Laboratory data

formula, source, linear thermal expansion coefficient [10⁻⁶/K]
"ZnS (F-43m, sphalerite, 313 K)", measured, 6.7
NiTi (austenite), measured, 10
"SiO2 (birefringent crystal, not fused silica, in the basal plane)", measured, 13.9
Ba0.5Sr0.5Co0.8Fe0.2O3 (approximate), measured, 20
"Fe3C (mean over axes, 86 to 303 K)", measured, 4.6
"Te (along c, 450 K)", measured, -2.69
"Pu (β, monoclinic, mean of principal coefficients; sample contained 2% uranium, 356 to 525 K)", measured, 38
"Rh (Fm-3m, fcc, 273 to 373 K)", measured, 8